CdSeO3 (298 K) by measurement -> formation enthalpy -577 kJ/mol
HgO (red, 298.15 K) by measurement -> formation enthalpy -91 kJ/mol